Experimental results

Measurements on Al2O3 (solid metal, with Ni, 1623 to 1698 K) yield a work of adhesion of 0.226 J/m².

By experiment, one obtains for Ti2O3 (liquid metal, no Ti added, with Au, 1423 K) a work of adhesion of 0.688 J/m².

By experiment, one obtains for Al2O3 (liquid metal, at metal's melting point, with Ga) a work of adhesion of 0.345 J/m².

Measurements on SiC (liquid metal, with Ga, 1073 K) yield a work of adhesion of 0.35 J/m².

Measurements on C (graphite, liquid metal, with La, 1173 K) yield a work of adhesion of 1.22 J/m².

Measurements on Al2O3 (R-3c, (0001) face, α, solid metal particles, with Au) yield a work of adhesion of 0.63 J/m².

Measurements on H2O (ice, liquid metal, NaCl-doped ice, with Hg, 263 K) yield a work of adhesion of 0.4 J/m².

Measurements on Y2O3 (liquid metal, oxygen partial pressure 1e-7 Pa, oxide Y2O(3-x), with U, 1673 K) yield a work of adhesion of 1.16 J/m².

Measurements on Ti2O3 (liquid metal, with Cu) yield a work of adhesion of 0.74 J/m².

By experiment, one obtains for TiC (ceramic, liquid metal, reactive wetting, after 120 min in argon, with Al0.983Cu0.017, 1073 K) a work of adhesion of 1.023 J/m².

By experiment, one obtains for ZrB2 (liquid metal, with Co) a work of adhesion of 2.1 J/m².

By experiment, one obtains for Al2O3 (liquid metal, with Ni, 1773 K) a work of adhesion of 1.192 J/m².

By experiment, one obtains for Al2O3 (liquid metal, with Mn, 1873 K) a work of adhesion of 1.285 J/m².

By experiment, one obtains for BN (cubic, liquid alloy, (Cu + 20 wt.% Sn) + 15 wt.% Ti, in vacuum, with Cu0.701Sn0.094Ti0.205, 1223 K) a work of adhesion of 1.82 J/m².

Measurements on MgO ((100) face, liquid metal, from contact angle, with Bi, 873 K) yield a work of adhesion of 0.088 J/m².

Measurements on C (graphite, liquid metal, carbon-free melt, non-equilibrium contact, with Pt, 2073 K) yield a work of adhesion of 2.19 J/m².